{"formula": "Nb ((110) face)", "source": "measured", "work function [eV]": 4.87}
{"formula": "TiO2", "source": "measured", "work function [eV]": 5.1}
{"formula": "Li (Im-3m, film, (112) face, bcc, deposited on W(112), face not verified)", "source": "measured", "work function [eV]": 2.93}
{"formula": "CaO (effective work function at T, 1000 K)", "source": "measured", "work function [eV]": 2.5}
{"formula": "Rh (thermionic)", "source": "measured", "work function [eV]": 4.98}
{"formula": "Cd0.5Zn0.5S (powder)", "source": "measured", "work function [eV]": 4.81}
{"formula": "LaB6 (film, average, thermionic cathode coating on metal)", "source": "measured", "work function [eV]": 2.7}
{"formula": "Au (Fm-3m, (110) face, fcc)", "source": "measured", "work function [eV]": 5.37}
{"formula": "Ir", "source": "measured", "work function [eV]": 5.26}
{"formula": "GaAs (film, (001) face, c(2x8) reconstruction, Fermi level pinned)", "source": "measured", "work function [eV]": 5.15}
{"formula": "TiO2 (effective work function, 2000 K)", "source": "measured", "work function [eV]": 4.7}
{"formula": "Sc", "source": "measured", "work function [eV]": 3.23}
{"formula": "Cs2O (n-type layer, approximate)", "source": "measured", "work function [eV]": 0.6}
{"formula": "WSi2 (approximate mid-value of reported values)", "source": "measured", "work function [eV]": 4.7}
{"formula": "VN", "source": "measured", "work function [eV]": 2.75}
{"formula": "W ((110) face, 2300 K)", "source": "measured", "work function [eV]": 5.22}